FeCr2S4 (daubreelite, 298 K) by measurement -> density 3.866 g/cm³
MgBr2 by measurement -> density 3.722 g/cm³
TiC (Fm-3m, B1, calculated from X-ray lattice constant) by measurement -> density 4.939 g/cm³
Na (specific gravity relative to water at 4 C) by measurement -> density 0.97 g/cm³
TiC0.79N0.15 (Fm-3m, polycrystal, NaCl type) by measurement -> density 4.869 g/cm³
KAlSi3O8 (microcline, 298 K) by measurement -> density 2.561 g/cm³
KCoF3 (perovskite) by measurement -> density 3.82 g/cm³
(NH4)2WS4 (298 K) by measurement -> density 2.71 g/cm³
TeCl4 by measurement -> density 3.01 g/cm³
BaSn0.77Ti0.23Si3O9 (P-6c2, pabstite, natural) by measurement -> density 4.03 g/cm³
SiO2 (amorphous, film, deposited from Si(OC2H5)4 at 700 C) by measurement -> density 2.2 g/cm³
ErFe10Mo2 (I4/mmm, ThMn12 type, theoretical density from lattice constants) by measurement -> density 8.7798 g/cm³